Values from experiment

| composition | unit cell, measured |
|---|---|
| Ca5(PO4)3OH (hexagonal) | c = 6.875 Å |
| Ca10(SiO4)3(SO4)3F2 (fluorellestadite, 773 K) | a = 9.509 Å, c = 6.976 Å |
| AlAs (F-43m, zincblende) | a = 5.631 Å |
| Tl(Ba0.84Tl0.16)2Pr2Cu2O9 (I4/mmm, Tl1222) | a = 3.9 Å, c = 30.273 Å |
| TlFe0.22Al0.78As2O7 (triclinic) | a = 6.296 Å, b = 6.397 Å, c = 8.242 Å |
| Si (rounded to two significant digits, 298 K) | a = 5.4 Å |
| ZnVSe2O7 (monoclinic) | a = 7.442 Å, b = 12.53 Å, c = 7.48 Å |
| BaTi0.96Co0.04O3 (P4mm, ceramic, tetragonal perovskite, 298 K) | a = 3.992 Å, c = 4.001 Å |